formula & method & saturation magnetostriction [10⁻⁶] \\
\hline
Fe82Si8B10 (amorphous) & experiment & 30 \\
Gd3Fe5O12 (Ia-3d, garnet, along [100], 298 K) & experiment & 0 \\
Co0.3Mn0.4Fe2O4 (along [100], 300 K) & experiment & -200 \\
Co0.25Mn0.75Fe2O4 (along [100], 290 K) & experiment & -111 \\